When Au (cast or hammered, average specific gravity) is measured, the density is 19.3 g/cm³.
Researchers measured Ce (β, 298 K) and found that its density is 6.66 g/cm³.
When CaSnSi3O9(H2O)2 (Pnna, stokesite, calculated from cell) is measured, the density is 3.18 g/cm³.
Researchers measured U4O9 (298 K) and found that its density is 11.19 g/cm³.
When K3B3O3F6 is measured, the density is 2.861 g/cm³.
Researchers measured Ru2Si3 (Pbcn, orthorhombic, Ru2Si3 type) and found that its density is 6.95 g/cm³.
When CaCO3 (Pnma, aragonite, natural mineral, specific gravity, 0.16 wt% impurities) is measured, the density is 2.936 g/cm³.
When Zr (P63/mmc, hcp, theoretical (X-ray) density, 298 K) is measured, the density is 6.505 g/cm³.